Values from experiment

As measured, ZnGa2O4 (Fd-3m, spinel) is found to have a bulk modulus of 233 GPa.
As measured, P4S3 (α, isothermal, 298 K) is found to have a bulk modulus of 5.9 GPa.